Measured properties

NaCl by measurement -> static permittivity 5.85
Pb0.1Ca0.9Fe0.05Nb0.05Ti0.9O3 (ceramic, at 2.8 GHz) by measurement -> static permittivity 164
Se (amorphous, at 1 kHz, 298 K) by measurement -> static permittivity 6
CsBr (low temperature) by measurement -> static permittivity 6.39
InP (at 1 THz) by measurement -> static permittivity 12.39
K0.5Na0.5NbO3 (ceramic, 298 K) by measurement -> static permittivity 648
S (at 0.1-1 MHz, along b, 296 K) by measurement -> static permittivity 3.95
BN (polycrystal, pyrolytic, textured, in the basal plane, 300 K) by measurement -> static permittivity 5.1
SiC (β, 300 K) by measurement -> static permittivity 9.72
CuGaS2 (I-42d, along c, 300 K) by measurement -> static permittivity 7.6
Li3(Mg0.98Co0.02)2NbO6 (ceramic, at microwave frequency) by measurement -> static permittivity 15.22
Mg2Al4Si5O18 (ceramic, cordierite, at 1 kHz, bulk density 2.3 g/cm3, 0-1% water absorption, 298 K) by measurement -> static permittivity 5.3
LiNbO3 (trigonal, along a, 298 K) by measurement -> static permittivity 85
Ba8Ta4Ti3O24 (ceramic, at microwave frequency) by measurement -> static permittivity 34.2
SiO2 (amorphous, fused silica, at 1 MHz) by measurement -> static permittivity 3.6
K0.475Na0.475Li0.05Nb0.92Ta0.05Sb0.03O3 (ceramic, clamped, perpendicular to poling axis, with 0.4 wt% CeO2 and 0.4 wt% MnO2 added, in the basal plane) by measurement -> static permittivity 614
Al2O3 (R-3c, ceramic, corundum, near theoretical density, high purity, at microwave frequencies) by measurement -> static permittivity 10
BaTiO3 (ceramic, oxalate powder, sintered 1300 C, 5.83 g/cm3, grain size 4.3 um, 293 K) by measurement -> static permittivity 3150
La3Ga5.5Ta0.5O14 (langasite structure, disordered, component 11, along a, 298 K) by measurement -> static permittivity 19.6
LiNbO3 (3m, clamped, congruent Li/Nb=0.972, in the basal plane) by measurement -> static permittivity 45.5
TiO2 (P42/mnm, ceramic, rutile, approximate, microwave, near 4 GHz) by measurement -> static permittivity 100
Ba2Ti9O20 (ceramic, microwave frequency, citrate sol-gel powder) by measurement -> static permittivity 37
ZnTe (clamped and unclamped, component 11, 298 K) by measurement -> static permittivity 10.1
Al2O3 (sapphire, microwave frequencies, along c) by measurement -> static permittivity 11.5
TiO2 (film, vacuum evaporated) by measurement -> static permittivity 100
BaTiO3 (tetragonal, [111]-poled multidomain, 15 um domains, constant stress, along [111], 298 K) by measurement -> static permittivity 2186
PbS (galena, from infrared measurement, 298 K) by measurement -> static permittivity 200
BaTiO3 (tetragonal, clamped, along a) by measurement -> static permittivity 1970
Al2O3 (ceramic, commercial substrate, density 3.6 g/cm3, at MHz frequency) by measurement -> static permittivity 9.5
PbTi0.3626Zr0.5684V0.049Cd0.01W0.01O3 (ceramic, poled, constant stress, along poling axis, along c) by measurement -> static permittivity 710
Si (high resistivity, at 1 MHz) by measurement -> static permittivity 11.9
CdS (P63mc, wurtzite, constant stress, in the basal plane) by measurement -> static permittivity 9.35